formula, source, unit cell
"N (α, cP8, 4.2 K)", measured, a = 5.66 Å